Experimental results

compound, source, density [g/cm³]
CaCO3(H2O)6 (ikaite), experimental, 1.8
"Cu2S (P63/mmc, hexagonal chalcocite)", experimental, 5.6
"KNdP4O12 (P21, monoclinic)", experimental, 3.38
SiO2 (quartz), experimental, 2.635
SiC (α (hexagonal)), experimental, 3.217
CaCu(AsO4)(OH) (staszicite), experimental, 4.227
Fe2V4O13 (crystalline phase), experimental, 3.12
UO3 (ε), experimental, 8.73
PuF3, experimental, 9.32
"SiC (ceramic, rough typical value)", experimental, 3.2
"(H3O)Mg(BP2O8)(H2O)3 (P6122, calculated from X-ray cell)", experimental, 2.439
CoSi2, experimental, 4.96